Values from experiment

formula	static permittivity (experimental)
LiF (at 100 Hz-10 MHz, 353 K)	9.1